compound, source, thermal conductivity [W/(m K)]
MgO (298 K), measured, 71